When GaAs (laterally homogeneous contact, image-force corrected, with Ti) is measured, the Schottky barrier for electrons is 0.86 eV. When Si ((111) face, (3x1)i interface, laterally homogeneous, with Na) is measured, the Schottky barrier for electrons is 0.61 eV. When TiO2 (approximate, after annealing in air at 250 C for 1 h, with Au) is measured, the Schottky barrier for electrons is 0.9 eV. Researchers measured Si ((111) face, n-type, Au sputter-deposited at 2e-3 mbar, sputter-damaged interface, unannealed, with Au) and found that its Schottky barrier for electrons is 0.731 eV. When AlAs (n-type, highest reported value, with Pt, 300 K) is measured, the Schottky barrier for electrons is 1 eV. When Si ((100) face, n-type, no interfacial sulfur, with NiSi) is measured, the Schottky barrier for electrons is 0.65 eV. Researchers measured Si (with Hf, 300 K) and found that its Schottky barrier for electrons is 0.58 eV. Researchers measured GaAs (film, 4e+14 carriers per cm³, n-type, control diode shielded from stray electrons, with Pt) and found that its Schottky barrier for electrons is 0.99 eV. Researchers measured Si (n-type, with Al) and found that its Schottky barrier for electrons is 0.69 eV. Researchers measured Si (n-type Si, with Rh) and found that its Schottky barrier for electrons is 0.81 eV. Researchers measured GaAs (n-type, CE surface, with Au, 300 K) and found that its Schottky barrier for electrons is 0.92 eV. Researchers measured GaP (with Au) and found that its Schottky barrier for electrons is 1.34 eV. Researchers measured GaP (with Pt, 300 K) and found that its Schottky barrier for electrons is 1.45 eV. Researchers measured InP (vacuum cleaved, with Cu, 77 K) and found that its Schottky barrier for electrons is 0.5 eV. Researchers measured Se (amorphous, with Al) and found that its Schottky barrier for electrons is 0.95 eV. When Ge (with Cu, 300 K) is measured, the Schottky barrier for electrons is 0.48 eV. Researchers measured Al0.21Ga0.79N (n-type, with WSi) and found that its Schottky barrier for electrons is 0.58 eV. When SiC (P63mc, (0001) face, 6H, n-type, interface formed at 400 C, with Cu) is measured, the Schottky barrier for electrons is 1.12 eV. When CdS (n-type, highest reported value, with Pt, 300 K) is measured, the Schottky barrier for electrons is 1.1 eV. Researchers measured Si (with CoSi) and found that its Schottky barrier for electrons is 0.68 eV. When Si (amorphous, film, hydrogenated amorphous silicon (a-Si:H), with Pt) is measured, the Schottky barrier for electrons is 1.15 eV. Researchers measured GaAs (n-type, with Al) and found that its Schottky barrier for electrons is 0.85 eV. When Si (n-type, low doping, with TiSi2) is measured, the Schottky barrier for electrons is 0.61 eV. When Si (n-type, with PtSi) is measured, the Schottky barrier for electrons is 0.8 eV.